As measured, Dy (hcp) is found to have a Curie temperature of 85 K.

As measured, Co0.56Al0.44 (Pm-3m, B2) is found to have a Curie temperature of 180 K.

Fe3Sn (P63/mmc, Ni3Sn type) was studied experimentally, and its Curie temperature equals 743 K.

As measured, Ni0.5Fe0.5 is found to have a Curie temperature of 798 K.

As measured, EuErCuS3 (Pnma, Eu2CuS3 type, ferrimagnetic to paramagnetic) is found to have a Curie temperature of 4.8 K.

As measured, CoCr2O4 (Fd-3m, ferrimagnetic below Tc, further magnetic transition at 31 K) is found to have a Curie temperature of 97 K.

Tb (hcp, ferromagnet to helical antiferromagnet) was studied experimentally, and its Curie temperature equals 220 K.

GdFe0.9Ti0.1Si was studied experimentally, and its Curie temperature equals 184 K.

As measured, (NH4)2CuBr4(H2O)2 is found to have a Curie temperature of 1.8 K.

As measured, Gd3Fe5O11.4F0.6 is found to have a Curie temperature of 528 K.

As measured, Mn0.005Cr0.995O2 (P42/mnm, rutile) is found to have a Curie temperature of 400 K.

As measured, BaFe12O19 is found to have a Curie temperature of 743 K.